Experimental results

When SrAl2O4 is measured, the melting point is 2110 °C.
When LiClO3(H2O)3 is measured, the melting point is 8.1 °C.
Researchers measured Na2SO4(H2O)10 and found that its melting point is 34 °C.
When KHfF5 is measured, the melting point is 433 °C.
Researchers measured Ag (oxygen-free) and found that its melting point is 960.5 °C.
Researchers measured MgSiO3 (Pbca, enstatite) and found that its melting point is 1525 °C.
When Pt0.678Rh0.322 is measured, the melting point is 1905 °C.
When CdTeO3 is measured, the melting point is 790 °C.
When Cu(NO3)2(H2O)3 (C2/c) is measured, the melting point is 114.5 °C.
Researchers measured WO3 (distorted ReO3 type) and found that its melting point is 1473 °C.
Researchers measured Pd and found that its melting point is 1560 °C.
Researchers measured Al2O3 (fibre) and found that its melting point is 2040 °C.
When YbB66 (cubic) is measured, the melting point is 2150 °C.
Researchers measured HClO4(H2O)3 (solid) and found that its melting point is -40.2 °C.
When K3Gd(SO4)3 (incongruent (peritectic)) is measured, the melting point is 900 °C.
When Ru2Al3 (incongruent, approximate) is measured, the melting point is 1600 °C.
Researchers measured Re (rounded to nearest 10 C) and found that its melting point is 3200 °C.
When K0.6Ba0.4Ga1.4Ge2.6O8 (C2/m, powder, C2/m feldspar) is measured, the melting point is 1170 °C.
When Pt0.998Mo0.002 is measured, the melting point is 1770 °C.
Researchers measured BiCrO3 (powder) and found that its melting point is 1040 °C.
When AgBr0.5Cl0.5 is measured, the melting point is 418 °C.
Researchers measured As2O3 (monoclinic (claudetite)) and found that its melting point is 312 °C.
When Nd(NO3)3(H2O)6 (α) is measured, the melting point is 67.5 °C.
When FeCl2 (mean of a reported range) is measured, the melting point is 672 °C.
When N2O (solid) is measured, the melting point is -93 °C.
Researchers measured H2Te and found that its melting point is -51.2 °C.
When Na2MoO4 is measured, the melting point is 692 °C.
Researchers measured Pt0.798Ir0.202 (liquidus temperature) and found that its melting point is 1830 °C.
Researchers measured Rb3Cr2Cl9 and found that its melting point is 847 °C.
When Mg3Sb2 (hexagonal) is measured, the melting point is 1245 °C.
Researchers measured V5Si3 (congruent) and found that its melting point is 2010 °C.
When NiO (slightly nickel-deficient) is measured, the melting point is 1955 °C.